Researchers measured CaSiO3 (α-wollastonite, 298 K) and found that its formation enthalpy is -389.75 kcal/mol.
When KBH4 (Fm-3m, face-centred cubic, 298 K) is measured, the formation enthalpy is -58 kcal/mol.
Researchers measured CaSO4(H2O)0.5 (298 K) and found that its formation enthalpy is -376.13 kcal/mol.
When MnS (green, 298 K) is measured, the formation enthalpy is -47 kcal/mol.
Researchers measured K2HPO4 (298 K) and found that its formation enthalpy is -424 kcal/mol.
Researchers measured BaI2(H2O)2.5 (298 K) and found that its formation enthalpy is -326 kcal/mol.
Researchers measured CsH2PO4 (298 K) and found that its formation enthalpy is -374 kcal/mol.
Researchers measured ZnO (zincite, 298 K) and found that its formation enthalpy is -83.2 kcal/mol.
Researchers measured Pb3O4 (298 K) and found that its formation enthalpy is -175.6 kcal/mol.
Researchers measured PrOCl (298 K) and found that its formation enthalpy is -242 kcal/mol.
When HIO3 (298 K) is measured, the formation enthalpy is -56.77 kcal/mol.
When CoS (298 K) is measured, the formation enthalpy is -22.3 kcal/mol.
When K2HPO4 is measured, the formation enthalpy is -425.6 kcal/mol.
Researchers measured PrO1.833 (298 K) and found that its formation enthalpy is -227.7 kcal/mol.
Researchers measured W2N (fcc, 298 K) and found that its formation enthalpy is -17 kcal/mol.
Researchers measured NbO (298 K) and found that its formation enthalpy is -99.9 kcal/mol.